Reported measurements

Task: give the experimental result for NbCl5.
Answer: melting point 212 °C